Laboratory data

Experiment gives Cd2Os2O7 (Fd-3m, pyrochlore, metallic phase, well above 225 K transition) a Seebeck coefficient of 5 μV/K. Experiments find that Cu1.998S (4.1e+17 carriers per cm³, p-type, 300 K) has a Seebeck coefficient of 180 μV/K. Experiments find that Dy (1000 K) has a Seebeck coefficient of 2.3 μV/K. Experiment gives CeFe4Sb12 (Im-3, polycrystal, 5.5e+21 carriers per cm³, filled skutterudite, p-type, 98% dense, 298 K) a Seebeck coefficient of 59 μV/K. Experiments find that TbB6 (polycrystal, hot-pressed, values corrected to or at zero porosity, 298 K) has a Seebeck coefficient of -1.1 μV/K. Experiments find that Bi2S3 (polycrystal, 6.1e+18 carriers per cm³, n-type, undoped, 84% dense, 298 K) has a Seebeck coefficient of -360.6 μV/K. Experiments find that Cr (273 K) has a Seebeck coefficient of 18 μV/K. Experiment gives Co (273 K) a Seebeck coefficient of -26.7 μV/K. Experiment gives LaGe2 a Seebeck coefficient of -10 μV/K. Experiments find that Ga (older Pb reference scale, along [010], 300 K) has a Seebeck coefficient of 0.56 μV/K. Experiment gives HfTe5 (orthorhombic, along a, 298 K) a Seebeck coefficient of 125 μV/K. Experiments find that Mg has a Seebeck coefficient of -1.5 μV/K. Experiment gives TaN a Seebeck coefficient of -1 μV/K. Experiments find that Bi (300 K) has a Seebeck coefficient of -60 μV/K. Experiment gives Nd1.85Ce0.15CuO4 (near optimal doping, 298 K) a Seebeck coefficient of -1.25 μV/K. Experiments find that Bi2Te2.79Se0.21 (polycrystal, 4.5e+19 carriers per cm³, n-type, ball milled 15 h, hot pressed or annealed 250 C) has a Seebeck coefficient of -155 μV/K.